Laboratory data

## ThO2 (sample density 568.7 lbm/ft3, 300 K)
Lab-measured results
thermal conductivity: 13 W/(m K)

## Ca (200 K)
Lab-measured results
thermal conductivity: 220 W/(m K)

## Si (nominal value, 300 K)
Lab-measured results
thermal conductivity: 150 W/(m K)

## Rh (Fm-3m, fcc)
Lab-measured results
thermal conductivity: 152 W/(m K)

## Pu0.934Ga0.066 (δ, 853 K)
Lab-measured results
thermal conductivity: 22.82 W/(m K)

## Mo (20 K)
Lab-measured results
thermal conductivity: 286.9 W/(m K)

## AgGaSe2 (along c)
Lab-measured results
thermal conductivity: 1 W/(m K)

## AlP (300 K)
Lab-measured results
thermal conductivity: 92 W/(m K)

## Bi0.5Sb1.5Te3 (p-type thermoelectric leg, 298 K)
Lab-measured results
thermal conductivity: 1.73 W/(m K)

## (Sm0.25La0.75)2Zr2O7 (ceramic, pyrochlore, average over temperature)
Lab-measured results
thermal conductivity: 1.57 W/(m K)

## MgAl2O4 (Fd-3m, spinel, 0% porosity, 373 K)
Lab-measured results
thermal conductivity: 14.6 W/(m K)

## ZnS (F-43m, polycrystal, zincblende, CVD multispectral grade, 298 K)
Lab-measured results
thermal conductivity: 27 W/(m K)

## PbTe (p-type, 0.1 at.% Na, 573 K)
Lab-measured results
thermal conductivity: 1.37 W/(m K)

## Zn
Lab-measured results
thermal conductivity: 102 W/(m K)

## Ta (400 K)
Lab-measured results
thermal conductivity: 58 W/(m K)

## Ni0.78Cr0.22 (approximate, composition from weight percent, 973 K)
Lab-measured results
thermal conductivity: 23 W/(m K)

## KAlSi3O8 (microcline, 298 K)
Lab-measured results
thermal conductivity: 2.41 W/(m K)

## Ag (purity above 99.98%, 373.15 K)
Lab-measured results
thermal conductivity: 416.35 W/(m K)

## SnS (total, undoped, in-plane axis, along c, 873 K)
Lab-measured results
thermal conductivity: 0.7 W/(m K)

## Sn (film, electroplated)
Lab-measured results
thermal conductivity: 62.8 W/(m K)

## SiO2 (amorphous, fused silica, 300 K)
Lab-measured results
thermal conductivity: 1.38 W/(m K)

## Sn (film, electrodeposited)
Lab-measured results
thermal conductivity: 62.8 W/(m K)

## Pt (473 K)
Lab-measured results
thermal conductivity: 72 W/(m K)

## CaCO3 (R-3c, calcite, 298 K)
Lab-measured results
thermal conductivity: 2.99 W/(m K)